Experimental results

formula, source, melting point [°C]
Hg (solid), measured, -39.5
TiN (N2 liberated on melting), measured, 2930
Be (hcp), measured, 1287
"Mo2Os (σ, incongruent, peritectic)", measured, 2430
SeOCl2, measured, 9.5
Pt0.798Ir0.202 (liquidus temperature), measured, 1830
BaS2 (melts with decomposition), measured, 925
NbCl5 (monoclinic), measured, 208.3
K3Gd(SO4)3 (incongruent (peritectic)), measured, 900
Pb3Si2O7, measured, 700
"ZnO (P63mc, wurtzite, bulk)", measured, 1975
SeOBr2, measured, 41.5
KCl, measured, 768
SrZrO3, measured, 2799
"P (violet, sublimes below this at 1 atm)", measured, 590
"Al6Si2O13 (mullite, incongruent, to corundum and liquid)", measured, 1810
"Cu (fcc, 99.9% purity)", measured, 1083
Fe2Zr, measured, 1642
UP2O7, measured, 1549
CaBr2, measured, 729.8
"CsF (Fm-3m, NaCl structure)", measured, 703
"KCl (face-centered cubic, alternative reported value)", measured, 773
SiHI3, measured, 8
Bi2O3, measured, 811
"Zr (Im-3m, bcc)", measured, 1845
Mo2C (hexagonal densely packed), measured, 2580
Ru (hexagonal), measured, 2334
PtAl3 (incongruent), measured, 1121
K2BaCl4, measured, 670
K2ClNO3 (incongruent), measured, 360
MnSiO3, measured, 1285
SiH4, measured, -185